Reported measurements

Measurements on Fe0.15Co0.25Ni0.6 (653 K) yield a magnetic anisotropy constant of -0.0003 MJ/m³.
Measurements on Fe0.10Co0.30Ni0.60 (Fm-3m, fcc, K1; alloy percentages not stated as at.% or wt.%, 670 K) yield a magnetic anisotropy constant of -0.00117 MJ/m³.
Measurements on Fe0.1Co0.1Ni0.8 (653 K) yield a magnetic anisotropy constant of -0.0002 MJ/m³.
Measurements on CuFe2O4 (spinel, 77 K) yield a magnetic anisotropy constant of -0.0206 MJ/m³.
Measurements on Mn0.98Fe1.86O4 (cubic ferrite, 293 K) yield a magnetic anisotropy constant of -0.0033 MJ/m³.
Measurements on CuFe2O4 yield a magnetic anisotropy constant of -0.006 MJ/m³.
By experiment, one obtains for CoFe2O4 (295 K) a magnetic anisotropy constant of 0.38 MJ/m³.
Measurements on BaFe18O27 (83 K) yield a magnetic anisotropy constant of 0.35 MJ/m³.
By experiment, one obtains for Co0.8Fe2.2O4 (Fd-3m, spinel, annealed at 150 C for three days, 293 K) a magnetic anisotropy constant of 0.29 MJ/m³.
Measurements on CrO2 (298 K) yield a magnetic anisotropy constant of 0.025 MJ/m³.
Measurements on La0.7Sr0.3MnO3 (rhombohedral perovskite) yield a magnetic anisotropy constant of -0.002 MJ/m³.
Measurements on Co0.1Ni0.9 (K1; composition in %, 293 K) yield a magnetic anisotropy constant of 0.0016 MJ/m³.
Measurements on FePt (P4/mmm, L1_0, uniaxial Ku) yield a magnetic anisotropy constant of 7 MJ/m³.
Measurements on Zn0.61Fe2.39O4 (spinel, 293 K) yield a magnetic anisotropy constant of -0.0007 MJ/m³.
By experiment, one obtains for Fe3O4 (298 K) a magnetic anisotropy constant of -0.013 MJ/m³.
Measurements on Ga0.274Fe2.706O4 (K1, 200 K) yield a magnetic anisotropy constant of -0.0131 MJ/m³.